Measured properties

In the laboratory, BaSnO3 (Pm-3m, cubic perovskite, LO3 mode, flux-grown) shows a highest zone-centre phonon of 723 cm⁻¹. In the laboratory, LaB6 (A1g mode, highest of the Raman-active modes) shows a highest zone-centre phonon of 1258 cm⁻¹. According to lab measurements, Rb2MnCl4 (I4/mmm, K2NiF4 type, Eu LO mode, 300 K) has a highest zone-centre phonon of 286 cm⁻¹. According to lab measurements, Ti3GeC2 (highest Raman-active mode, A1g) has a highest zone-centre phonon of 664 cm⁻¹. According to lab measurements, GaSe (P-6m2, ε, A1', highest Raman-active mode, 298 K) has a highest zone-centre phonon of 307.8 cm⁻¹. According to lab measurements, SiP2O7 (Pa-3, polycrystal, cubic, Ag mode) has a highest zone-centre phonon of 1234 cm⁻¹.